Reported measurements

[measured] Be (at 633 nm): refractive index = 3.47
[measured] Pb4Zn2(SO4)(SiO4)(Si2O7) (at 589 nm, queitite, middle principal value): refractive index = 1.901
[measured] BaFe3(AsO4)2(OH)5(H2O) (at 589 nm, dussertite, Mapimi material, in the basal plane): refractive index = 1.87
[measured] MnSiO3 (at 589 nm, rhodonite, middle principal value): refractive index = 1.728
[measured] Fe1.2Mg0.8SiO4 (at 589 nm, middle principal value): refractive index = 1.778
[measured] (NH4)2SO4 (at 671 nm, greatest principal value, 298 K): refractive index = 1.5297
[measured] Pt(NH3)2(NO2)Br (isomer with NH3 trans to NH3, least principal value): refractive index = 1.778
[measured] VO2 (film, at 1540 nm, insulating state, below the transition, 298 K): refractive index = 2.62
[measured] Ge (Fd-3m, at 3000 nm, diamond): refractive index = 4.045
[measured] CePO4 (at 589 nm, monazite, natural mineral, mixed rare earths, greatest principal value): refractive index = 1.84
[measured] Al(OH)3 (at 589 nm, gibbsite, least principal value): refractive index = 1.57
[measured] TlF (at 589 nm): refractive index = 2.055
[measured] Ge (at 3000 nm): refractive index = 4.04
[measured] ZnS (at 600 nm, cubic (-43m)): refractive index = 2.364
[measured] TiO2 (orthorhombic, 293 K): refractive index = 2.586
[measured] SrO (visible light, 298 K): refractive index = 1.87